- CaBePO4F (herderite, shortest of six, for Ca-O): bond length (measured) 2.4 Å
- LaS (Fm-3m, NaCl type (B1), for La-S): bond length (measured) 2.926 Å
- Ta6Cl15 (Ia-3d, metal-metal distance within M6 octahedron, for Ta-Ta): bond length (measured) 2.92 Å
- Zn3(BO3)2 (C2/c, monoclinic, Zn(3)-O(6), for Zn-O): bond length (measured) 1.974 Å
- Fe3O4 (Fd-3m, inverse spinel, octahedral site, for Fe-O, 298 K): bond length (measured) 2.06 Å
- Co (for Co-Co): bond length (measured) 2.5 Å
- GdClH2 (R-3m, for Gd-Cl): bond length (measured) 2.799 Å
- KThP3O10 (bridging O, one of four distinct bonds, for P-O): bond length (measured) 1.58 Å
- Ti50Ni25Cu25 (martensite, Ni K-edge fit, for Ni-Ti, 303 K): bond length (measured) 2.569 Å
- Mn3Al2Si3O12 (spessartine, mean over the six bonds of the octahedral site, for Al-O): bond length (measured) 1.901 Å
- MoS2 (molybdenite, hexagonal, for Mo-S): bond length (measured) 2.41 Å
- NaBO2 (trigonal boron, shorter of two distances, for B-O): bond length (measured) 1.28 Å
- SnO (mean, 4-coordinate Sn, square pyramidal, for Sn-O): bond length (measured) 2.21 Å
- PbMnO2(OH) (quenselite, shortest of several Mn-O distances, for Mn-O): bond length (measured) 1.9 Å
- La (to 6 neighbours in adjacent layers, for La-La, 298 K): bond length (measured) 3.742 Å
- Zn (P63/mmc, hcp, for Zn-Zn): bond length (measured) 2.67 Å
- TiO2 (I41/amd, anatase, shorter of two Ti-O distances, for Ti-O, 873 K): bond length (measured) 1.941 Å
- S (Pnnm, orthorhombic S12 (cyclododecasulphur), mean, for S-S): bond length (measured) 2.052 Å
- K2MnF4 (I4/mmm, K2NiF4 type, Mn-F(1), apical F on 4e site, for Mn-F, 300 K): bond length (measured) 2.111 Å
- Hg (rhombohedral, for Hg-Hg, 227 K): bond length (measured) 3.01 Å
- HfN (Fm-3m, NaCl type (B1), for Hf-N): bond length (measured) 2.263 Å
- KMnF4 (medium equatorial bond, first Mn site, for Mn-F, 19.1 K): bond length (measured) 1.923 Å
- Li0.5La0.5TiO3 (rhombohedral perovskite, two longer bonds of square-planar Li site, for Li-O): bond length (measured) 2.07 Å
- Tl2S (anti-CdI2 type, for Tl-S): bond length (measured) 2.91 Å
- YC2 (I4/mmm, CaC2 type, for C-C, 297 K): bond length (measured) 1.275 Å
- LiCrS2 (P-3m1, ordered NiAs type, for Li-S): bond length (measured) 2.597 Å
- Zn4O(BO2)6 (powder, boralite (sodalite type), oxygen at cage centre, for Zn-O): bond length (measured) 1.982 Å
- AlWO4 (rutile superstructure, shorter of two alternating W-W distances along chains, for W-W): bond length (measured) 2.613 Å
- CrN (Fm-3m, NaCl type (B1), for Cr-N): bond length (measured) 2.074 Å
- HfB2 (P6/mmm, C32, for B-B): bond length (measured) 1.81 Å
- Ca2SiO4 (γ, mean over SiO4 tetrahedra, for Si-O): bond length (measured) 1.644 Å
- CuF2 (short bonds of Jahn-Teller distorted octahedron, for Cu-F): bond length (measured) 1.93 Å